Experiments find that CoO (for Co, 1873 K) has a diffusion coefficient of 1.5e-07 cm²/s. Experiments find that Zr (P63/mmc, α, for Cu, along c, 1105 K) has a diffusion coefficient of 3.4e-08 cm²/s. Experiment gives V (for H, 773 K) a diffusion coefficient of 0.00015 cm²/s. Experiments find that Fe (δ, at melting point, for C, 1809 K) has a diffusion coefficient of 5.72e-05 cm²/s. Experiments find that Fe2O3 (for Rn, 1075 K) has a diffusion coefficient of 1.2e-12 cm²/s. Experiment gives Zr (P63/mmc, α, for Cd, 1086.65 K) a diffusion coefficient of 2.9e-13 cm²/s. Experiment gives Ce0.7Gd0.3O1.85 (for O, 842 K) a diffusion coefficient of 3.5e-09 cm²/s. Experiment gives Fe (γ, for Co, 1373 K) a diffusion coefficient of 2.5e-12 cm²/s. Experiment gives Be (volume diffusion, 25 h anneal, for C, 620 K) a diffusion coefficient of 2.8e-13 cm²/s. Experiment gives NiAl2O4 (spinel, average across growing product layer, derived from parabolic rate constant, thermal heating without irradiation, for Al, 1473 K) a diffusion coefficient of 4.2e-14 cm²/s. Experiments find that Pu (chemical diffusion, 0.01 at.% Mg, for Mg, 748 K) has a diffusion coefficient of 2.5e-10 cm²/s. Experiments find that La0.80Sr0.20MnO3 (oxygen tracer diffusion, for O, 1173 K) has a diffusion coefficient of 1.27e-12 cm²/s.